Experimental results

When EuSe (Fm-3m, cubic, at 4f-5d absorption edge) is measured, the refractive index is 2.43.

Researchers measured CePO4 (at 589 nm, monazite, natural mineral, greatest principal value) and found that its refractive index is 1.84.

Researchers measured Al2O3 (R-3c, sapphire, Ti3+-doped laser crystal) and found that its refractive index is 1.76.

Researchers measured SiO2 (at 3500 nm, quartz, in the basal plane) and found that its refractive index is 1.48.

When Pt (at 265 nm) is measured, the refractive index is 0.94.

When Ca4O3Cl2(H2O)15 (at 589 nm, orthorhombic, middle principal value) is measured, the refractive index is 1.536.

When LiCaAlF6 (colquiriite, Cr-doped laser crystal) is measured, the refractive index is 1.39.

Researchers measured KNbO3 (at 1064 nm, principal axis z = b, least principal value) and found that its refractive index is 2.1196.